Reported measurements

By experiment, one obtains for PuF6 a formation enthalpy of -1803 kJ/mol.

Measurements on SbCl3 (298 K) yield a formation enthalpy of -381.2 kJ/mol.

Measurements on KAlSi2O6 (leucite, 298 K) yield a formation enthalpy of -2928 kJ/mol.

Measurements on Pt(NH3)2Cl2 (cis isomer, 298 K) yield a formation enthalpy of -467.4 kJ/mol.